Reported measurements

BeO (ceramic, at 10 GHz, 99.5% BeO ceramic, 773 K) by measurement -> static permittivity 6.6
Si by measurement -> static permittivity 11.98
Ba4.5La9Ti18O54 (ceramic, at microwave frequency, conventionally sintered) by measurement -> static permittivity 93
Bi3.25La0.75Ti2.91Ta0.09O12 (ceramic, at 1 MHz, 298 K) by measurement -> static permittivity 200
SiO2 (amorphous, fused quartz) by measurement -> static permittivity 4
La0.68Ti0.96Al0.04O3 (ceramic, at microwave frequency) by measurement -> static permittivity 72
Na0.5K0.5NbO3 (eps33, constant stress, poled) by measurement -> static permittivity 400
BeO (ceramic, at 1 MHz, 94% dense) by measurement -> static permittivity 6.73
Li2Mg3TiO6 (ceramic, microwave frequency, undoped, somewhat porous ceramic) by measurement -> static permittivity 13.61
SiO2 (amorphous, fused silica, at 1 MHz, typical value, 298 K) by measurement -> static permittivity 3.8
KH2AsO4 (along a) by measurement -> static permittivity 52
CaF2 (at about 10 MHz, constant stress, 293 K) by measurement -> static permittivity 6.799